As2S2 (realgar) | experimental | density 3.506 g/cm³
AlPO4(H2O)2 (metavariscite, specific gravity of mineral) | experimental | density 2.54 g/cm³